Experimental results

## Bi2Sr2CaCu2O8 (2212)
Experimental results
superconducting temperature: 94 K

## Bi1.6Pb0.4Sr2CaCu2O8 (Bi-2212, annealed in flowing N2)
Experimental results
superconducting temperature: 98 K

## Ti0.94Rh0.06 (cubic)
Experimental results
superconducting temperature: 2.6 K

## V3Ga
Experimental results
superconducting temperature: 16 K

## LaIrSi3
Experimental results
superconducting temperature: 0.9 K

## Zr (approximate)
Experimental results
superconducting temperature: 0.65 K

## TiCo (Pm-3m, B2)
Experimental results
superconducting temperature: 0.71 K

## Pb (natural isotopic composition)
Experimental results
superconducting temperature: 7.2 K

## TlSr2CaCu2O7 (P4/mmm, highest Tc)
Experimental results
superconducting temperature: 55 K

## NbTi (bcc)
Experimental results
superconducting temperature: 10 K

## BiSr2CaCu2O7 (tetragonal, maximum reported Tc)
Experimental results
superconducting temperature: 102 K

## YBa2Cu3O6.91 (film, resistive onset, oxygen content inferred from c)
Experimental results
superconducting temperature: 89 K